Experimental results

Researchers measured Al2O3 (ceramic, 99.5% pure, density 3.90 g/cm3, 673 K) and found that its thermal conductivity is 11.7 W/(m K).
Researchers measured Al2O3 (298 K) and found that its thermal conductivity is 32.2 W/(m K).
When SiC (ceramic, dense, fine-grained, typical value, 773 K) is measured, the thermal conductivity is 65 W/(m K).
When Nb (1366 K) is measured, the thermal conductivity is 62.3 W/(m K).
Researchers measured Cu (commercially pure, 873 K) and found that its thermal conductivity is 344.9 W/(m K).
When Ta (bcc, 298 K) is measured, the thermal conductivity is 55.6 W/(m K).
When Bi2Te3 (heavily doped thermoelectric material, total conductivity, 475 K) is measured, the thermal conductivity is 2.09 W/(m K).
Researchers measured Sn (273 K) and found that its thermal conductivity is 67 W/(m K).
When S (polycrystal, 300 K) is measured, the thermal conductivity is 0.27 W/(m K).
When Al2O3 (ceramic, 873 K) is measured, the thermal conductivity is 12 W/(m K).
When ZnO (ceramic, rough guide value, 473 K) is measured, the thermal conductivity is 17 W/(m K).
Researchers measured Cr (Im-3m, bcc, 293 K) and found that its thermal conductivity is 91 W/(m K).
Researchers measured ThO2 (nonporous, 1073 K) and found that its thermal conductivity is 3.41 W/(m K).
Researchers measured CrB (293 K) and found that its thermal conductivity is 20.1 W/(m K).
When ZnS is measured, the thermal conductivity is 17.4 W/(m K).
Researchers measured SiC (ceramic, 298 K) and found that its thermal conductivity is 84 W/(m K).
When Fe0.9897Al0.0103 is measured, the thermal conductivity is 54 W/(m K).
Researchers measured Na (361 K) and found that its thermal conductivity is 121 W/(m K).
Researchers measured Eu0.83Fe4Sb12 (Im-3, filled skutterudite, lattice part, 298 K) and found that its thermal conductivity is 2.83 W/(m K).
Researchers measured TlCl (300 K) and found that its thermal conductivity is 0.74 W/(m K).
Researchers measured CaF2 (crystal 1, 319 K) and found that its thermal conductivity is 9.1 W/(m K).
Researchers measured Ni (99.94% pure, 83 K) and found that its thermal conductivity is 126 W/(m K).
Researchers measured Al2O3 (ceramic, 99.5% purity, 300 K) and found that its thermal conductivity is 35 W/(m K).
Researchers measured UO2 (2272 K) and found that its thermal conductivity is 1.8 W/(m K).